Laboratory data

Experiments find that MgGeO3 has a melting point of 1699 °C. Experiments find that CrCl2 has a melting point of 824 °C. Experiments find that Cr23C6 (incongruent) has a melting point of 1518 °C. Experiment gives HgCl2 a melting point of 282 °C. Experiments find that Ga2O3 (β) has a melting point of 1793 °C. Experiment gives Cu (in a reducing atmosphere) a melting point of 1083 °C. Experiment gives La3Ni a melting point of 515 °C. Experiments find that TlCl3 (YCl3 type, in closed vessel) has a melting point of 155 °C. Experiment gives BaBiB11O19 (congruent) a melting point of 807 °C. Experiment gives Th3Si2 a melting point of 1850 °C. Experiments find that BBr3 has a melting point of -46 °C. Experiments find that Pa has a melting point of 1554 °C. Experiments find that Sb2S3 (Pnma, stibnite, under exclusion of oxygen) has a melting point of 565 °C. Experiment gives Na2O a melting point of 1130 °C. Experiment gives MnCl2(H2O)4 (hydrate loses water, 4 to 2) a melting point of 58 °C. Experiments find that KAlSi3O8 (potassium feldspar, monoclinic) has a melting point of 1220 °C. Experiments find that H6TeO6 (monoclinic) has a melting point of 136 °C. Experiments find that Cu3As (domeykite) has a melting point of 825 °C. Experiment gives Ba2ClN a melting point of 965 °C. Experiments find that CrSi2 (congruent) has a melting point of 1490 °C. Experiments find that Ni48S52 has a melting point of 999 °C. Experiment gives V3Si (Pm-3n, A15, congruent, at about 24.5 at.% Si) a melting point of 1935 °C. Experiment gives Pm2O3 a melting point of 2320 °C. Experiments find that (LiClO3)2(H2O) has a melting point of 50 °C. Experiment gives Cs3Nd(SO4)3 (incongruent) a melting point of 925 °C. Experiments find that K2Se5 has a melting point of 190 °C. Experiment gives Li4GeO4 a melting point of 1298 °C. Experiment gives SbBr3 (Pnma, β, SbCl3 type) a melting point of 96 °C. Experiment gives CoO (cubic) a melting point of 1795 °C. Experiment gives Re3W2 a melting point of 3007 °C. Experiments find that AlCl3 (hexagonal) has a melting point of 192.6 °C. Experiments find that LiSrAlF6 (P-31c, lightly Cr-doped) has a melting point of 766 °C.